By experiment, one obtains for Si (acceptor (-/0), activation enthalpy, n-type, for NiH complex) a defect level below the conduction band of 0.17 eV.

Measurements on SiC (6H, deep donor, Ti on Si site paired with N on C site, for Ti-N pair) yield a defect level below the conduction band of 0.6 eV.